Values from experiment

By experiment, one obtains for C (diamond) a thermal conductivity of 21 W/(cm K).
Measurements on PbS yield a thermal conductivity of 0.03 W/(cm K).
By experiment, one obtains for SiC (4H, 300 K) a thermal conductivity of 3.6 W/(cm K).
By experiment, one obtains for C (Fd-3m, diamond, natural type IIa, averaged literature data, 600 K) a thermal conductivity of 10.1 W/(cm K).
Measurements on W (at least 99.9% pure, 6 K) yield a thermal conductivity of 76.2 W/(cm K).
Measurements on Zn (hexagonal, 298 K) yield a thermal conductivity of 1.15 W/(cm K).
By experiment, one obtains for La2Be2O5 (along a) a thermal conductivity of 0.046 W/(cm K).
By experiment, one obtains for Al (average from room temperature to melting point, 298 to 933 K) a thermal conductivity of 2.4 W/(cm K).
By experiment, one obtains for S (amorphous, recommended value, high purity, 300 K) a thermal conductivity of 0.00206 W/(cm K).
By experiment, one obtains for Cu (900 K) a thermal conductivity of 3.64 W/(cm K).
Measurements on KH2PO4 (74.1 K) yield a thermal conductivity of 0.0676 W/(cm K).
Measurements on Cd (along c, 273.2 K) yield a thermal conductivity of 0.835 W/(cm K).
By experiment, one obtains for Ni (purity at least 99.9%, 3 K) a thermal conductivity of 1.91 W/(cm K).
Measurements on CaTiO3 (405.5 K) yield a thermal conductivity of 0.0435 W/(cm K).
Measurements on AlSb (F-43m, zincblende, n-type, 100 K) yield a thermal conductivity of 1 W/(cm K).
By experiment, one obtains for BN (hexagonal, CVD material, 1120 K) a thermal conductivity of 0.7 W/(cm K).
Measurements on GaP (290 K) yield a thermal conductivity of 1.09 W/(cm K).
Measurements on SiC (6H, along a, 298 K) yield a thermal conductivity of 4.9 W/(cm K).
By experiment, one obtains for Re (P63/mmc, hcp (A3), 273 K) a thermal conductivity of 0.482 W/(cm K).
By experiment, one obtains for Al2SiO4F2 (topaz, natural colorless topaz, some OH may replace F, along c, 757.2 K) a thermal conductivity of 0.0703 W/(cm K).
By experiment, one obtains for InAs0.9P0.1 (polycrystal, melt-grown, 1000 K) a thermal conductivity of 0.055 W/(cm K).
Measurements on MgO (ceramic, 298 K) yield a thermal conductivity of 0.419 W/(cm K).
By experiment, one obtains for Mg (purity at least 99.9%, 8 K) a thermal conductivity of 9.83 W/(cm K).
Measurements on SiC (6H, n-type, doping 1e17 cm-3) yield a thermal conductivity of 2.9 W/(cm K).